Reported measurements

## ZrO2 (monoclinic)
Measured results
density: 5.74 g/cm³

## Na4Mg2(SO4)4(H2O)5 (loeweite)
Measured results
density: 2.376 g/cm³

## ZrH1.54
Measured results
density: 5.66 g/cm³

## Sn (white, 298 K)
Measured results
density: 7.3 g/cm³

## SiO2 (P42/mnm, stishovite, calculated from X-ray cell)
Measured results
density: 4.28 g/cm³

## Sn (hardened)
Measured results
density: 7.299 g/cm³

## BaF2 (Fm-3m)
Measured results
density: 4.887 g/cm³

## SiO2 (amorphous, silica glass, 298 K)
Measured results
density: 2.202 g/cm³

## NaAl3(PO4)2(OH)4 (brazilianite)
Measured results
density: 2.94 g/cm³

## Sr7Ga2Sb6 (cubic, from X-ray cell, 120 K)
Measured results
density: 5.049 g/cm³

## MnO (298 K)
Measured results
density: 5.46 g/cm³

## Fe0.858Ni0.004S (pyrrhotite, natural crystal, initial density of shock sample)
Measured results
density: 4.617 g/cm³

## Mg3B7O13Cl (boracite, printed as specific gravity)
Measured results
density: 3 g/cm³

## CuSbS2 (chalcostibite)
Measured results
density: 4.95 g/cm³

## H3BO3 (P-1, sassolite, measured specific gravity)
Measured results
density: 1.48 g/cm³

## SnO2 (P42/mnm, cassiterite)
Measured results
density: 6.9 g/cm³

## InP (F-43m, zincblende, 100 K)
Measured results
density: 4.7984 g/cm³

## UCu5 (face-centered cubic)
Measured results
density: 10.61 g/cm³

## As (α (crystalline), listed as specific gravity)
Measured results
density: 5.727 g/cm³

## Ca5(SiO4)2SO4 (Pnma, silicocarnotite type)
Measured results
density: 2.95 g/cm³

## ZnSb (Pbca, orthorhombic)
Measured results
density: 6.383 g/cm³

## Bi(NO3)3(H2O)5 (triclinic, 298 K)
Measured results
density: 2.83 g/cm³

## FeTiO3 (R-3, ilmenite, mineral specific gravity)
Measured results
density: 4.7 g/cm³

## TiC0.94
Measured results
density: 4.93 g/cm³

## CaCl2 (298 K)
Measured results
density: 2.22 g/cm³

## PuO (Fm-3m, NaCl type)
Measured results
density: 13.9 g/cm³

## Pu (α, monoclinic, 293 K)
Measured results
density: 19.81 g/cm³

## SiC (β (cubic))
Measured results
density: 3.215 g/cm³

## Na7Ca(Al6Si6O24)(S5)Cl (bystrite)
Measured results
density: 2.43 g/cm³

## W2B (tetragonal, theoretical (X-ray) density)
Measured results
density: 17.09 g/cm³

## Rb2S5 (288 K)
Measured results
density: 2.62 g/cm³

## NaCl (specific gravity 60/60 F, 289 K)
Measured results
density: 2.163 g/cm³